Measured properties

- Mg3N2 (cubic, 298 K): standard entropy (experimental) 93.7 J/(mol K)